Values from experiment

Task: give the experimental result for Y0.95Tb0.05Ta0.9Nb0.1O4 (powder, M' monoclinic).
Answer: monoclinic angle β 96.44 °

Q: What monoclinic angle β has been measured for Mn4Zn3(CO3)2(OH)10 (loseyite)?
A: 95.4 °.